Reported measurements

[measured] MnO (Fm-3m, manganosite, isothermal): bulk modulus = 144 GPa
[measured] NiO (Fm-3m, NaCl type): bulk modulus = 196 GPa
[measured] Al2O3 (R-3c, corundum, adiabatic): bulk modulus = 251.9 GPa
[measured] Mo (bcc): bulk modulus = 261 GPa
[measured] Mg1.84Fe0.16SiO4 (Imma, wadsleyite, adiabatic): bulk modulus = 170.8 GPa
[measured] Mg2SiO4 (polycrystal, orthorhombic, isotropic average from single-crystal data, 293 K): bulk modulus = 128 GPa
[measured] Al4SiO8 (Pbam, mullite, derived from single-crystal elastic constants, 298 K): bulk modulus = 166.5 GPa
[measured] Cu (298 K): bulk modulus = 137.1 GPa
[measured] ThS (powder, isothermal): bulk modulus = 145 GPa
[measured] TlBr (cubic, from single-crystal elastic constants, 293 K): bulk modulus = 22.5 GPa
[measured] YBa2Cu3O6.93 (powder): bulk modulus = 123 GPa
[measured] W (bcc): bulk modulus = 305 GPa
[measured] Ti (polycrystal, hcp, Hill average of single-crystal constants): bulk modulus = 107.3 GPa
[measured] InSe (Fm-3m, powder, rock-salt, high-pressure phase, equation of state extrapolated to zero pressure): bulk modulus = 51.2 GPa
[measured] Ge: bulk modulus = 74.7 GPa
[measured] MgO (isothermal, Birch-Murnaghan fit, 298 K): bulk modulus = 153 GPa